{"formula": "CaCO3 (calcite)", "source": "measured", "density [g/cm³]": 2.75}
{"formula": "Sr(OH)2(H2O)8", "source": "measured", "density [g/cm³]": 1.91}
{"formula": "CaO2", "source": "measured", "density [g/cm³]": 3.23}
{"formula": "CuTlS2 (I-42d, chalcopyrite, 298 K)", "source": "measured", "density [g/cm³]": 6.13}
{"formula": "Ca2Fe5Si8O22(OH)2 (C2/m, ferrotremolite, 298 K)", "source": "measured", "density [g/cm³]": 3.434}
{"formula": "KCl (sylvite)", "source": "measured", "density [g/cm³]": 1.991}
{"formula": "CaB2Si2O8 (Pnma, danburite, from specific gravity)", "source": "measured", "density [g/cm³]": 3}
{"formula": "Cu7.38Mn4Sn12S32 (cubic)", "source": "measured", "density [g/cm³]": 4.611}
{"formula": "Ti4AlN3 (ceramic)", "source": "measured", "density [g/cm³]": 4.6}
{"formula": "KNO2 (monoclinic, 298 K)", "source": "measured", "density [g/cm³]": 1.92}
{"formula": "Ca3Cr2(SiO4)3 (Ia-3d, uvarovite garnet, specific gravity of mineral)", "source": "measured", "density [g/cm³]": 3.77}
{"formula": "SiC (α)", "source": "measured", "density [g/cm³]": 3.211}
{"formula": "V4AlC3 (P63/mmc, theoretical density from lattice parameters)", "source": "measured", "density [g/cm³]": 5.16}
{"formula": "FeTiO3 (R-3, ilmenite, 298 K)", "source": "measured", "density [g/cm³]": 4.786}
{"formula": "V5Si3 (P63/mcm, hexagonal, stabilized by carbon, boron or nitrogen)", "source": "measured", "density [g/cm³]": 5.27}
{"formula": "Mg2Sn (Fm-3m, antifluorite)", "source": "measured", "density [g/cm³]": 3.59}